Reported measurements

Researchers measured GaAs (film, 6.6e+18 carriers per cm³, n-type, Se-doped, regular OMVPE growth, Hall) and found that its electron mobility is 1034 cm²/(V s).
Researchers measured In0.53Ga0.47As (F-43m, zincblende) and found that its electron mobility is 12000 cm²/(V s).